Laboratory data

| compound | Debye temperature [K], measured |
|---|---|
| Au (low-temperature limit, calorimetric) | 164 |
| Mg2SiO4 (elastic, 300 K) | 763 |
| Ag (Fm-3m, fcc, from specific heat between θ/2 and θ, calorimetric) | 220 |
| C (Fd-3m, diamond, measured at about half the Debye temperature) | 1840 |
| NiO (Fm-3m, NaCl-type, T -> 0 K) | 595 |
| W (bcc, mean value) | 310 |
| La0.75Fe3CoSb12 (Im-3, skutterudite, 98% dense, elastic, 298 K) | 310 |
| Cu (Fm-3m, fcc) | 339 |
| Au (critically evaluated literature value, calorimetric) | 162.5 |
| Cu (limit T to 0 K, calorimetric) | 344 |
| K | 93 |
| Ba | 110.5 |
| Ta (calorimetric) | 244 |
| Cs (high-temperature value, T > theta/5, calorimetric) | 46 |
| Pb (Fm-3m, fcc, low-temperature value, electronic part subtracted, calorimetric) | 102 |
| K (from low-temperature heat capacity, calorimetric) | 99 |
| AgBr | 150 |
| ZnGeP2 (low-temperature limit, T to 0 K) | 428 |
| Ir (Fm-3m, A1) | 425 |
| MnSi (elastic) | 660 |
| Ne (solid, low-temperature limit, calorimetric) | 75 |
| Ge (Fd-3m, diamond, approximate, temperature dependent) | 300 |
| Bi2Se3 (R-3m, trigonal) | 180 |
| Co2SiO4 (derived from measured elastic moduli at T, elastic, 500 K) | 545 |
| Ba8Ag4.4Ge41.3 (diffraction) | 261 |
| Np (orthorhombic, low-temperature value) | 188 |
| Mo0.6Re0.4 (Im-3m, bcc, calorimetric) | 340 |
| Ti | 420 |
| Ti (calorimetric) | 380 |
| W (Debye fit where cv is half the Dulong-Petit value, calorimetric) | 310 |
| K (fitted to room-temperature data, calorimetric, 298 K) | 100 |
| Ba0.6K0.4Fe2As2 | 274 |